Measured properties

Researchers measured C (Fd-3m, diamond, 1600 K) and found that its linear thermal expansion coefficient is 5.8 10⁻⁶/K.
When Bi (R-3m, A7, along c) is measured, the linear thermal expansion coefficient is 17 10⁻⁶/K.
Researchers measured LiF (Fm-3m, NaCl structure, 283 K) and found that its linear thermal expansion coefficient is 32.9 10⁻⁶/K.
When Sn (β, 293 K) is measured, the linear thermal expansion coefficient is 23 10⁻⁶/K.
When La0.98Sr0.02NbO4 (C2/c, monoclinic fergusonite-type, average below the monoclinic-tetragonal transition; slightly oxygen-deficient (O4-delta)) is measured, the linear thermal expansion coefficient is 14 10⁻⁶/K.
When Ca2Th(Si8O20) (tetragonal, along a, 873 K) is measured, the linear thermal expansion coefficient is 1.5 10⁻⁶/K.
When BeO (ceramic, 99.5% BeO substrate) is measured, the linear thermal expansion coefficient is 7.5 10⁻⁶/K.
When HfV2O7 (Pa-3, cubic, above the transition near 120 C) is measured, the linear thermal expansion coefficient is -7.2 10⁻⁶/K.
Researchers measured Be3Al2(SiO3)6 (P6/mcc, beryl, in the basal plane, 313 K) and found that its linear thermal expansion coefficient is 1.0025 10⁻⁶/K.
Researchers measured NaBr (173 K) and found that its linear thermal expansion coefficient is 37.2 10⁻⁶/K.
Researchers measured MgTi2O5 (pseudobrookite, along a) and found that its linear thermal expansion coefficient is 12 10⁻⁶/K.
When PrB4 (quasi-isotropic mean) is measured, the linear thermal expansion coefficient is 5 10⁻⁶/K.
When BeO (ceramic, 99.5% pure, 293 to 873 K) is measured, the linear thermal expansion coefficient is 8.1 10⁻⁶/K.
When Al2O3 (in the basal plane, 273 to 1200 K) is measured, the linear thermal expansion coefficient is 7.8 10⁻⁶/K.
Researchers measured Al2O3 (α, 1900 K) and found that its linear thermal expansion coefficient is 11 10⁻⁶/K.
When B4C (approximate value) is measured, the linear thermal expansion coefficient is 5 10⁻⁶/K.
Researchers measured RbCl (293 K) and found that its linear thermal expansion coefficient is 36 10⁻⁶/K.
When N2 (solid, 10 K) is measured, the linear thermal expansion coefficient is 30 10⁻⁶/K.
When Cr3Si (Pm-3n, A15, 300 K) is measured, the linear thermal expansion coefficient is 9 10⁻⁶/K.
Researchers measured SiC (whisker) and found that its linear thermal expansion coefficient is 5 10⁻⁶/K.
Researchers measured Sb (mean up to 100 C) and found that its linear thermal expansion coefficient is 9.8 10⁻⁶/K.
When Al2O3 (ceramic, 99.9% pure, translucent, 298 to 1473 K) is measured, the linear thermal expansion coefficient is 8.3 10⁻⁶/K.
When Na0.99Rb0.01Cl (NaCl doped with 1% Rb, 285 K) is measured, the linear thermal expansion coefficient is 39.1 10⁻⁶/K.
Researchers measured Y2Si2O7 (γ, approximate) and found that its linear thermal expansion coefficient is 4 10⁻⁶/K.